## LiF
Experimental results
Schottky defect formation energy: 61 kcal/mol